Reported measurements

compound & method & stacking-fault energy [J/m²] \\
\hline
Cu (ccp) & experiment & 0.041 \\
Al0.1CrFeCoNi (fcc) & experiment & 0.012 \\
Ge (from dissociation width of dislocations in plastically deformed crystal) & experiment & 0.064 \\
Au (fcc, approximate value) & experiment & 0.03 \\
SiC (6H) & experiment & 0.0029 \\
Ti (P63/mmc, hcp, prismatic plane fault) & experiment & 0.15 \\
Ag (intrinsic fault, 298 K) & experiment & 0.022 \\
Ag0.91Sn0.09 (solid solution) & experiment & 0.0044 \\
GaP (F-43m, zincblende, intrinsic) & experiment & 0.043 \\
Si (Fd-3m, diamond, intrinsic) & experiment & 0.055 \\
Cu0.9Zn0.1 (intrinsic fault, 298 K) & experiment & 0.035 \\
C (graphite, intrinsic fault) & experiment & 0.00068 \\
Al (fcc, 723 K) & experiment & 0.14 \\
Ag0.925In0.075 (intrinsic fault, 298 K) & experiment & 0.009 \\
Cu0.9Al0.1 (intrinsic fault, 298 K) & experiment & 0.01 \\
Cu0.95Ge0.05 & experiment & 0.017 \\